formula & method & superconducting temperature [K] \\
\hline
Ta (bulk) & experiment & 4.47 \\
Bi2Sr2CaCu2O8 (doping-dependent, sample with 38 meV gap) & experiment & 95 \\
YBa2Cu3O7 (Y123) & experiment & 92 \\
Tl2Ba2Ca3Cu4O12 (polycrystal) & experiment & 110 \\